formula, source, static permittivity
"SiO2 (amorphous, fused silica)", measured, 4.01
"BaMg0.5W0.5O3 (ceramic, at 12.7 GHz)", measured, 15